Experimental results

Task: give the experimental result for Ca2SiO4 (P21/c, at 589 nm, β (larnite), natural, greatest principal value).
Answer: refractive index 1.73

Task: give the experimental result for MgSeO4(H2O)6 (least principal value).
Answer: refractive index 1.468

Q: What refractive index has been measured for CsI (undoped)?
A: 1.8.

Q: What refractive index has been measured for HgCl (at 589 nm, calomel, tetragonal, along c)?
A: 2.656.

Q: What refractive index has been measured for Si (Fd-3m, at 2000 nm, diamond structure)?
A: 3.453.

Q: What refractive index has been measured for Ca2MgAl2BSi4O15(OH) (at 589 nm, magnesioaxinite, natural mineral, least principal value)?
A: 1.656.

Task: give the experimental result for HIO3 (at 350 nm, α, middle principal value, 293 K).
Answer: refractive index 2.1265

Q: What refractive index has been measured for (NH4)0.635K0.365Al(SO4)2(H2O)12 (at 486 nm)?
A: 1.4642.

Task: give the experimental result for CoSO3(H2O)6 (at 589 nm, along c).
Answer: refractive index 1.506

Task: give the experimental result for Li2Si8Al2O20(H2O)5 (at 589 nm).
Answer: refractive index 1.48

Q: What refractive index has been measured for SiO (film, typical average for coatings)?
A: 1.9.

Task: give the experimental result for SrPd(CN)4(H2O)5 (at 589 nm, middle principal value).
Answer: refractive index 1.6025